- Pd8As3 (stillwaterite): unit cell (experimental) a = 7.399 Å, c = 10.311 Å
- EuRu4Sb12 (Im-3, filled skutterudite): unit cell (experimental) a = 9.282 Å